Laboratory data

| composition | Young's modulus [GPa], experimental |
|---|---|
| Cu (polycrystal, cold-rolled and recrystallised textured sheet, along 90 deg to rolling direction) | 65 |
| Al2O3 (ceramic, α) | 366 |
| Nb (Im-3m, bcc) | 115 |
| Ba8Zn7Ge39 (clathrate, 298 K) | 101 |
| Pd80Si20 (amorphous, 298 K) | 80 |
| Al2O3 (ceramic, packaging substrate material) | 262 |
| Mg (polycrystal, extruded, in tension) | 45 |
| W (along [100]) | 385 |
| Th (polycrystal, annealed, average value, 298 K) | 69 |
| W (along [111]) | 389 |
| Cu0.706Zn0.294 (30 wt% Zn) | 114 |
| MgAl2O4 (Fd-3m, ceramic, spinel, 298 K) | 264 |
| Sn (I41/amd, β-Sn, body-centred tetragonal, along [100]) | 24 |
| Nb3Sn (film, electrodeposited coating on Nb foil, about 23.5-24.5 at.% Sn, 298 K) | 130 |
| SiC (whisker, along its axis) | 550 |
| MgO (ceramic, sintered, low porosity, 296 K) | 330 |
| Pt0.678Rh0.322 (20 wt% Rh, 1373 K) | 185 |
| SiC (mirror material of density 3.05 g/cm3) | 390 |
| Hf (294 K) | 139 |
| C (Fd-3m, polycrystal, diamond, CVD) | 1000 |
| ZrC (Fm-3m, NaCl type) | 355 |
| ZrO2 (approximate) | 210 |
| Al2O3 (ceramic, 99.5% purity, density 3.90 g/cm3) | 370 |
| La | 38 |
| Fe (bcc, along [111]) | 276 |
| Al0.4Hf0.6NbTaTiZr (from compression stress-strain curve, 1273 K) | 23 |
| C (Fd-3m, diamond, approximate) | 1170 |
| Cr (fully annealed bulk, 300 K) | 278 |
| Si (Fd-3m, diamond, along [100]) | 131 |
| TiO2 (polycrystal, tetragonal, isotropic average from single-crystal data, 293 K) | 287 |
| Si (Fd-3m, diamond, average over orientations) | 160 |
| W (293 K) | 412 |